PbS (at 81.57 nm) by measurement -> refractive index 0.628
Lu2SiO5 (Ce-doped, 298 K) by measurement -> refractive index 1.82
C (Fd-3m, diamond, approximate, visible light) by measurement -> refractive index 2.42
Fe2O3 (hematite, along c) by measurement -> refractive index 2.74
TiO2 (film, e-beam evaporated from Ti3O5 at 1.00 nm/s) by measurement -> refractive index 2.26
Zn3(AsO3)2 (Pbam, at 589 nm, reinerite, greatest principal value) by measurement -> refractive index 1.82
GaSb (at photon energy near the band gap, 300 K) by measurement -> refractive index 4
LiF (at 589 nm, cubic, 298 K) by measurement -> refractive index 1.3921
Al2SiO5 (Pnnm, at 589 nm, andalusite, greatest principal value) by measurement -> refractive index 1.644
CdS (at 515 nm, uniaxial crystal, along c) by measurement -> refractive index 2.729
(H3O)Fe3(SO4)2(OH)6 (R-3m, at 589 nm, hydronium jarosite, in the basal plane) by measurement -> refractive index 1.816
Pb5Fe2(VO4)2O4 (P21/m, at 589 nm, heyite, greatest principal value) by measurement -> refractive index 2.266